Experiments find that WC (hexagonal, 50 g load) has a Vickers hardness of 2200 kgf/mm².